Values from experiment

## Tb (P63/mmc, α, close-packed hexagonal, 300 K)
Experimental results
shear modulus: 22 GPa

## W (isotropic-solid value)
Experimental results
shear modulus: 160 GPa

## TiC (isotropic average)
Experimental results
shear modulus: 193 GPa

## SiO2 (P42/mnm, stishovite, Hill average from single-crystal constants, 298 K)
Experimental results
shear modulus: 235 GPa

## Fe (Voigt-Reuss-Hill average, 298 K)
Experimental results
shear modulus: 83 GPa

## Mg2SiO4 (Imma, wadsleyite, anhydrous, 298 K)
Experimental results
shear modulus: 115 GPa

## Sn (tetragonal, along 45.7 deg from c)
Experimental results
shear modulus: 18 GPa

## Au (torsional modulus of fine wire, 24K)
Experimental results
shear modulus: 26 GPa

## Nb4AlC3 (413 MAX phase, along c)
Experimental results
shear modulus: 153 GPa

## Cu (293 K)
Experimental results
shear modulus: 43 GPa

## Ni
Experimental results
shear modulus: 81 GPa

## MgO (Fm-3m, periclase, Voigt-Reuss-Hill average, 298 K)
Experimental results
shear modulus: 129 GPa

## Ni (polycrystal, magnetically biased, constant flux density B)
Experimental results
shear modulus: 77 GPa

## Mn (α)
Experimental results
shear modulus: 80 GPa

## Al2O3 (ceramic, typical, >99% Al2O3 sintered ceramic)
Experimental results
shear modulus: 160 GPa

## Pb (298 K)
Experimental results
shear modulus: 5.4 GPa